Experimental results

By experiment, one obtains for SiC (F-43m, 3C, 298 K) a breakdown field of 2.2 MV/cm.

Measurements on Al2O3 (film, solution-processed AlxOy, 15 nm thick, annealed at 350 C) yield a breakdown field of 5.5 MV/cm.